Measured properties

[measured] UO2 (for Np, 1473 to 1773 K): activation energy of diffusion = 456.4 kJ/mol
[measured] Mg (P63/mmc, polycrystal, hcp, for Mg, 741 to 900 K): activation energy of diffusion = 134 kJ/mol
[measured] V (chemical diffusion, dilute solute, for C, 333 to 2098 K): activation energy of diffusion = 116.4 kJ/mol
[measured] La2NiO4 (A-site grain bulk diffusion, approximate, oxygen-excess, for Nd): activation energy of diffusion = 275 kJ/mol
[measured] Al2O3 (for Fe, 1173 to 1373 K): activation energy of diffusion = 113 kJ/mol
[measured] Ag0.869Cd0.131 (for Cd, 795 to 1140 K): activation energy of diffusion = 161.65 kJ/mol
[measured] Cu (for Ni): activation energy of diffusion = 243 kJ/mol
[measured] Pu (β, for Pu, 408 to 454 K): activation energy of diffusion = 108 kJ/mol